compound	density (measured) [g/cm³]
HFeO2 (goethite, specific gravity of mineral)	4.37
SiC (ceramic, 6H, 15R and 3C mixture, commercial pressure-densified SiC-N, mixed polytypes)	3.22
K2ReBr6 (Fm-3m, J1_1 type)	4.4
Ca(Cr0.5W0.5)O3 (perovskite-type)	6.07
WSCl4 (P-1, X-ray density)	3.76
Mn23C6	7.478
LiI (Fm-3m, rock salt, 295 K)	4.067
SiC (moissanite, hexagonal)	3.22